compound	bond length (measured) [Å]
PbS (for Pb-S)	2.96